Mn3.4Ge (I4/mmm, polycrystal, D0_22) was studied experimentally, and its unit cell equals a = 3.8 Å, c = 7.24 Å.